Laboratory data

composition	piezoelectric coefficient e14 (lab-measured) [C/m²]
GaSb (F-43m, zincblende)	-0.12
GaP (F-43m, zincblende, magnitude only)	0.1